Reported measurements

Experiment gives Ca(VO3)2(H2O)4 (P-1, at 589 nm, rossite, least principal value) a refractive index of 1.72.
Experiments find that Be3Al2(SiO3)6 (at 589 nm, beryl, typical value, along c) has a refractive index of 1.59.
Experiment gives Al2O3 (R-3c, at 700 nm, corundum, ruby, 0.05-1 wt% Cr2O3 doped, along c) a refractive index of 1.755.
Experiment gives RbAl(SeO4)2(H2O)12 (at 589 nm) a refractive index of 1.481.